Ce0.33TaO3 (perovskite, from unit-cell volume) by measurement -> density 7.623 g/cm³
Fe (α, before immersion in liquid air) by measurement -> density 7.8787 g/cm³
PbAgAsS3 (P21/c, marrite) by measurement -> density 5.822 g/cm³
Sb2O3 by measurement -> density 5.76 g/cm³
Rb2ZnGe3S8 (triclinic, calculated from X-ray cell) by measurement -> density 3.214 g/cm³
Ca2P4O12(H2O)4 (P21/c, monoclinic) by measurement -> density 2.3 g/cm³
Se (red monoclinic) by measurement -> density 4.42 g/cm³
K6Pr4(SO4)9(H2O)8 (C2/c, X-ray density) by measurement -> density 3.01 g/cm³
Pb2OF2 (tetragonal) by measurement -> density 8.16 g/cm³
Ag (from specific gravity) by measurement -> density 10.5 g/cm³
Sn (diamond, 293 K) by measurement -> density 5.765 g/cm³
Mg (fibre or wire) by measurement -> density 1.8 g/cm³
Fe0.613Co0.387 by measurement -> density 8.08 g/cm³
As2S3 (orpiment) by measurement -> density 3.52 g/cm³
Sr (298 K) by measurement -> density 2.55 g/cm³
ZrB2 by measurement -> density 6.2 g/cm³
PbSnS2 (teallite, specific gravity of natural mineral) by measurement -> density 6.36 g/cm³
CeS by measurement -> density 5.94 g/cm³
Mg (373 K) by measurement -> density 1.72 g/cm³
SiO2 (quartz (citrine)) by measurement -> density 2.65 g/cm³
Re2O7(H2O)2 (P21/m, directly measured density) by measurement -> density 4.87 g/cm³
Cr2B by measurement -> density 6.5 g/cm³
ScRhSi2 (Pnma, ordered YZn3 type, from lattice constants) by measurement -> density 5.62 g/cm³
Fe2.3Mg4.7Si8O22(OH)2 (C2/m, cummingtonite) by measurement -> density 3.142 g/cm³